Values from experiment

When K2WO4 (P-3m1, hexagonal, high-temperature phase, above 435 C) is measured, the unit cell is a = 6.3 Å, c = 7.92 Å.
Researchers measured HfO2 (cubic) and found that its unit cell is a = 5.11 Å.
When VNi3 (I4/mmm, D0_22) is measured, the unit cell is a = 3.54 Å, c = 7.22 Å.
When MnBi (P63/mmc, NiAs type) is measured, the unit cell is a = 4.27 Å, c = 6.15 Å.
When Ru(NH3)6Cl2 (Fm-3m) is measured, the unit cell is a = 10.035 Å.
When PrFeO3 (GdFeO3 type) is measured, the unit cell is a = 5.48 Å, b = 7.79 Å, c = 5.58 Å.
Researchers measured ThSi2 (P6/mmm, AlB2 type) and found that its unit cell is a = 4.136 Å, c = 4.126 Å.
When RbFeF4 (tetragonal) is measured, the unit cell is a = 7.633 Å, c = 6.273 Å.
Researchers measured CuSO4(H2O)5 (chalcanthite, triclinic) and found that its unit cell is a = 6.104 Å, b = 10.72 Å, c = 5.949 Å.
Researchers measured Ru7B3 (P63mc) and found that its unit cell is a = 7.467 Å, c = 4.713 Å.
Researchers measured FeGeMn (P63/mmc, Ni2In type) and found that its unit cell is a = 4.104 Å, c = 5.224 Å.
When Ca1.54Mn1.46Fe(PO4)3 (alluaudite, 293 K) is measured, the unit cell is a = 12.349 Å, b = 12.657 Å, c = 6.465 Å.
When Am (Fm-3m, fcc) is measured, the unit cell is a = 4.89 Å.
When Tl2CrO4 is measured, the unit cell is a = 7.908 Å, b = 10.73 Å, c = 5.913 Å.
Researchers measured Mn3O4 (tetragonal spinel, pseudocubic spinel cell, 298 K) and found that its unit cell is a = 8.15 Å.
When (NH4)2SiF6 (P-3m1, bararite) is measured, the unit cell is a = 5.76 Å, c = 4.77 Å.
When Dy (P63/mmc, hcp, 298 K) is measured, the unit cell is a = 3.57 Å.
Researchers measured MgYSi2O5N (pyroxene) and found that its unit cell is a = 9.73 Å, b = 8.75 Å, c = 5.31 Å.
When FeMoO4 (high-pressure modification (triclinically distorted NiWO4 type), triclinic reduced cell) is measured, the unit cell is a = 4.944 Å, b = 5.701 Å, c = 4.708 Å.
Researchers measured K2AgBi(NO2)6 (J2_1 or related) and found that its unit cell is a = 10.95 Å.
When H2S (cubic, CO2 type, 103 K) is measured, the unit cell is a = 5.778 Å.
Researchers measured Mg3Ca3(PO4)4 (stanfieldite) and found that its unit cell is a = 22.841 Å, b = 9.994 Å, c = 17.088 Å.
When Ba3Al3P5 (rhombohedral, 200 K) is measured, the unit cell is a = 14.589 Å, c = 28.99 Å.
Researchers measured CaAl2Si2O8 (anorthite, triclinic, synthetic, hydrothermal 1060 C) and found that its unit cell is a = 8.182 Å, b = 12.872 Å, c = 14.181 Å.
When Pd2OCl2 (I41/amd) is measured, the unit cell is a = 6.313 Å, c = 9.872 Å.
When Sm2Pt2O7 (Fd-3m, powder, pyrochlore) is measured, the unit cell is a = 10.31 Å.
Researchers measured Fe (α) and found that its unit cell is a = 2.86 Å.
When Al2S3 (α) is measured, the unit cell is a = 6.42 Å, c = 17.83 Å.
When Y2Mn9Al8 (R-3m, Th2Zn17 type) is measured, the unit cell is a = 8.9 Å, c = 12.97 Å.
Researchers measured AlN and found that its unit cell is a = 3.111 Å, c = 4.98 Å.
When Fe (γ, fcc, high-temperature phase) is measured, the unit cell is a = 3.637 Å.
Researchers measured SrAl1.2TmSi2.8O1.2N5.8 (hexagonal) and found that its unit cell is a = 6.059 Å.